Measured properties

formula	unit cell (measured)
UO2Se2O5	a = 9.4 Å, b = 11.57 Å, c = 6.7 Å